Experimental results

## La0.8K0.1Ag0.1MnO3
Measured results
Curie temperature: 310 K

## La0.8Sr0.2MnO3 (approximate)
Measured results
Curie temperature: 310 K

## Ni0.5Zn0.5Fe2O4
Measured results
Curie temperature: 552 K

## Fe (bcc)
Measured results
Curie temperature: 1043 K

## PrCo4BH
Measured results
Curie temperature: 219 K

## Fe70Pt10B20 (amorphous)
Measured results
Curie temperature: 753 K

## Ca2FeMoO6 (powder, monoclinic double perovskite)
Measured results
Curie temperature: 350 K

## Dy (hexagonal)
Measured results
Curie temperature: 90 K

## Gd2Fe14B
Measured results
Curie temperature: 661 K

## Ga0.96Mn0.04As (film, approximate, as-grown, about 50% compensated by defects)
Measured results
Curie temperature: 40 K

## SrAl1.9Fe10.1O19 (polycrystal, M-type)
Measured results
Curie temperature: 630 K

## La0.5Sm0.1Sr0.4Mn0.9In0.1O3
Measured results
Curie temperature: 251 K

## Ni(ReO4)2 (powder)
Measured results
Curie temperature: 12.5 K

## Sr2FeReO6 (double perovskite)
Measured results
Curie temperature: 410 K

## Fe3Ge (Pm-3m, L1_2)
Measured results
Curie temperature: 760 K

## Co2NbGa
Measured results
Curie temperature: 372 K

## BaZn2Fe14Al2O27 (ceramic, W-type hexagonal ferrite)
Measured results
Curie temperature: 588 K

## Sm3Fe5O12
Measured results
Curie temperature: 562 K

## Sr1.8Eu0.2FeMoO6 (Fm-3m, cubic double perovskite, 23.09% Fe/Mo antisite defects)
Measured results
Curie temperature: 414 K

## TmFe0.8Ni0.2O2.8F0.2
Measured results
Curie temperature: 615 K

## CoNiVO4 (Fd-3m, spinel)
Measured results
Curie temperature: 188 K

## Nd1.143Fe4B4
Measured results
Curie temperature: 7 K

## (Y0.46Gd0.54)6(Mn0.37Fe0.63)23
Measured results
Curie temperature: 395 K

## DyRh4B4
Measured results
Curie temperature: 10.7 K

## EuS
Measured results
Curie temperature: 16.3 K

## NaFe4Sb12 (Im-3, filled skutterudite)
Measured results
Curie temperature: 85 K

## GdNi1.65Cu0.35
Measured results
Curie temperature: 103 K

## Er (P63/mmc, hcp, transition from sinusoidal to ferromagnetic spiral)
Measured results
Curie temperature: 20 K

## Er (antiferromagnetic to ferromagnetic transition)
Measured results
Curie temperature: 19.6 K

## Dy (P63/mmc, hcp)
Measured results
Curie temperature: 89 K

## GdCo5
Measured results
Curie temperature: 1008 K

## Au4Mn (ordered by annealing at 623 K)
Measured results
Curie temperature: 371 K